Values from experiment

formula, source, density [g/cm³]
"CaAl2Si2O8 (P21212, orthorhombic, 298 K)", measured, 2.706
"Cu(NO3)2(H2O)3 (rhombohedral, 298 K)", measured, 2.32